Experimental results

compound & method & melting point [°C] \\
\hline
CaBi3 & experiment & 507 \\
Nb2O5 & experiment & 1490 \\
NaB(CN)4 & experiment & 520 \\
F2 (solid) & experiment & -219.66 \\
Be3B2O6 & experiment & 1495 \\
CaC2 & experiment & 2160 \\
CoSb & experiment & 1238 \\
Pb2As2O7 (orthorhombic) & experiment & 802 \\
PrP & experiment & 2850 \\
MnP (Pnma, orthorhombic) & experiment & 1190 \\
Co (β fcc) & experiment & 1495 \\
Y3Fe5O12 (garnet) & experiment & 1555 \\
CaB4O7 & experiment & 987 \\
Sb (R-3m, rhombohedral) & experiment & 630.5 \\
MgO (ceramic, 1 wt% LiF additive) & experiment & 2800 \\
N2H4H2SO4 (orthorhombic) & experiment & 254 \\
H4P2O7 (Form II) & experiment & 71.5 \\
TiC & experiment & 3080 \\
Y5Si3 & experiment & 1895 \\
Zn(NO3)2(H2O)3 & experiment & 45.5 \\
ZnO (P63mc, wurtzite, under overpressure) & experiment & 1975 \\
(GeH3)4Si & experiment & -53.3 \\
MgSO4 & experiment & 1137 \\
HfN (approximate) & experiment & 3300 \\
CuBiSe2 & experiment & 585 \\
Ca3P2 (approximate) & experiment & 1600 \\
Rb3GaF6 (δ) & experiment & 952 \\
Fe2SiO4 (orthorhombic orthosilicate) & experiment & 1205 \\
Pt0.552Rh0.448 & experiment & 1927 \\
NaOH(H2O)3.5 (congruent melting of hydrate) & experiment & 15.55 \\
HCl(H2O)6 (solid) & experiment & -70 \\
GaP (F-43m, zincblende, under about 32 atm vapour pressure) & experiment & 1465 \\